Values from experiment

composition & method & band gap [eV] \\
\hline
AlSb (F-43m, zincblende, 77 K) & experiment & 1.67 \\